Laboratory data

Experiments find that Gd (P63/mmc, α, in the basal plane, 297 K) has a linear thermal expansion coefficient of 9.1 10⁻⁶/K.